Experimental results

According to lab measurements, BaTi4O9 has a melting point of 1420 °C.